Consider Sr₂SnS₅, which has a band gap of 2.38 eV. Stannous oxide (SnO) is characterized by a band gap of 0.7 eV. CsCdSmSe₃ (E_g = 2.47 eV) is a semiconductor. Another example is samarium monotelluride (SmTe), with a band gap of around 0.63 eV.